| formula | unit cell, experimental |
|---|---|
| PrNiO3 (powder, orthorhombic perovskite, 673 K) | a = 5.446 Å, b = 5.395 Å, c = 7.652 Å |
| Pb2Bi4Ti5O18 | c = 49.7 Å |
| Sr1.85Ce0.15FeMoO6 (I4/m, polycrystal, tetragonal double perovskite) | a = 5.57 Å, c = 7.907 Å |
| ZnBaPr2S5 (tetragonal) | a = 7.872 Å, c = 13.633 Å |
| Sr2B5O9Cl (powder) | a = 11.381 Å, b = 11.319 Å, c = 6.498 Å |
| NaMnFeF6 (trigonal) | a = 9.042 Å, c = 4.995 Å |
| Ag6HgGeSe6 (γ-phase, orthorhombic) | a = 7.707 Å, b = 7.707 Å, c = 10.898 Å |
| CuInTe2 (tetragonal) | a = 6.179 Å, c = 12.36 Å |